Laboratory data

compound	cohesive energy (measured) [eV per atom]
I2 (heat of atomization)	1.1
Ba (sublimation enthalpy to monatomic gas, 298 K)	1.76